Values from experiment

La1.8Ba0.2CuO4 | experimental | superconducting temperature 30 K
ThFeAsN (P4/nmm, ZrCuSiAs type) | experimental | superconducting temperature 30 K
TlBa2Ca3Cu4O11 (P4/mmm, highest Tc) | experimental | superconducting temperature 122 K
YBa2Cu3O6.9 (orthorhombic) | experimental | superconducting temperature 91 K
Co4Sc5Si10 (tP38 (Co4Sc5Si10 type)) | experimental | superconducting temperature 5 K
YBa2Cu3O7 | experimental | superconducting temperature 88.8 K
Nb3Si (Pm-3n, A15, shock-synthesised minority phase, A15 identification probable not conclusive) | experimental | superconducting temperature 18 K
NbC1.00 (Fm-3m, B1, disordered) | experimental | superconducting temperature 11.1 K
MgB2 (film, onset, best sputtered films, c-axis oriented) | experimental | superconducting temperature 35 K
Pd0.95Pt0.05Te2 (P-3m1, C6) | experimental | superconducting temperature 1.71 K
V2Hf (Fd-3m, C15) | experimental | superconducting temperature 8.5 K
YBa2Cu3O7 (bulk sample, oxygen slightly deficient) | experimental | superconducting temperature 89 K
HgBa2Ca2Cu3O8 (Hg-1223, oxygen excess of unstated delta) | experimental | superconducting temperature 135 K
YSe | experimental | superconducting temperature 4 K
V3Si (fast-neutron irradiated 4x10^20 cm^-2, annealed 650 C) | experimental | superconducting temperature 13.3 K
YBa2Cu3O7 (oxygen deficiency y near 0) | experimental | superconducting temperature 92 K